composition & method & heat capacity [J/(mol K)] \\
\hline
BaCl2 (mean over range, 273 to 373 K) & experiment & 79.2 \\
LiYF4 (Nd-doped) & experiment & 136 \\
MgO (periclase, 298 K) & experiment & 37.2 \\
Mn (γ) & experiment & 27.6 \\
K2U4O13 (extrapolated from fit to higher-temperature enthalpy increments, 298.15 K) & experiment & 425 \\
Tm (298.15 K) & experiment & 27.03 \\
As (mean over 0-100 C, 273 to 373 K) & experiment & 26.1 \\
TeCl4 (298 K) & experiment & 138 \\
K & experiment & 30.6 \\
ZnSb (290 to 373 K) & experiment & 52.4 \\
Nb (Im-3m, bcc, 298 K) & experiment & 24.69 \\
MoO3 (298.15 K) & experiment & 73.64 \\
GaP (298 K) & experiment & 44.4 \\
KI (270 K) & experiment & 52 \\
Zn (cph, 273 to 373 K) & experiment & 24.8 \\
C (graphite, 298 K) & experiment & 8.64 \\
Al (273 K) & experiment & 25.1 \\
Co & experiment & 26.37 \\
Ag (mean over range, 273 to 373 K) & experiment & 24.37 \\
C (Fd-3m, diamond, type IIa, 300 K) & experiment & 6.25 \\
ThO2 (293 K) & experiment & 59.7 \\
Li (298 K) & experiment & 24.68 \\
Mn2O3 (291 K) & experiment & 106 \\
Mn (273 K) & experiment & 24.64 \\
Sn (α, 298 K) & experiment & 25.8 \\
Ni & experiment & 26.79 \\
NaCl (273 K) & experiment & 50.85 \\
Ag (99.9% purity, 298 K) & experiment & 25.5 \\
MgAl2O4 (Fd-3m, spinel, 288 to 319 K) & experiment & 116 \\
KF (298 K) & experiment & 49.04 \\
Ta2N (bulk material, 300 K) & experiment & 67.8 \\
FeS2 (323 K) & experiment & 64.2 \\